According to lab measurements, Ho (low-temperature value) has a Debye temperature of 191 K. According to lab measurements, CsI (Pm-3m, CsCl type, Hill average from single-crystal constants, elastic, 286 K) has a Debye temperature of 116.4 K. According to lab measurements, Ge (effective value at T near half the Debye temperature, calorimetric) has a Debye temperature of 370 K. According to lab measurements, Tb (limiting value at 0 K; ultrasonic or calorimetric, not stated which) has a Debye temperature of 177 K. According to lab measurements, Pu0.967Ga0.033 (δ (fcc), correlated Debye, Pu-Pu pairs) has a Debye temperature of 110.7 K. In the laboratory, Al (for T near half the Debye temperature, calorimetric) shows a Debye temperature of 385 K. In the laboratory, Hf (calorimetric, 9.16 K) shows a Debye temperature of 237 K. In the laboratory, Ta (Im-3m, bcc, 0 K) shows a Debye temperature of 247 K. According to lab measurements, Mg2SiO4 (Fd-3m, spinel, from heat capacity at 350-700 K, calorimetric) has a Debye temperature of 1019 K. According to lab measurements, LiF (Fm-3m, NaCl structure, near 0 K, elastic, 0 K) has a Debye temperature of 733 K. In the laboratory, Al (from heat capacity near half the Debye temperature, calorimetric) shows a Debye temperature of 385 K. According to lab measurements, Sn (gray) has a Debye temperature of 260 K.